Laboratory data

composition	melting point (experimental) [°C]
K4H2MoO6 (incongruent)	580
Pb3Te5I8 (incongruent (peritectic))	385